Laboratory data

[measured] Si3N4 (P63, β, Si-N2, for Si-N): bond length = 1.745 Å
[measured] GdCo5 (shorter of two Co-Co distances, for Co-Co): bond length = 2.45 Å
[measured] ZnS (P63mc, wurtzite, single bond along c, for Zn-S, along c): bond length = 2.36 Å
[measured] K2Tc2Cl6 (Cc, bridging Cl, for Tc-Cl): bond length = 2.42 Å
[measured] Sr(N3)2 (Fddd, for N-N): bond length = 1.16 Å
[measured] Ti11Sb8 (shorter distance in alternating linear chain, about 13% Ti on Sb sites, for Sb-Sb): bond length = 2.76 Å
[measured] BeSe (F-43m, sphalerite (B3), for Be-Se): bond length = 2.225 Å
[measured] K2CS3(H2O) (P21/c, C-S(1), for C-S): bond length = 1.709 Å
[measured] UO2(NO3)2(H2O)6 (water H2O(9), first H, for O-H): bond length = 0.947 Å
[measured] Ti0.995Cu0.005 (hcp, around dilute Cu impurity, for Cu-Ti): bond length = 2.875 Å
[measured] MgF2 (rutile type, other two of the six M-X bonds, for Mg-F): bond length = 1.984 Å
[measured] H2O2 (P43212, without thermal motion correction, for O-H): bond length = 0.988 Å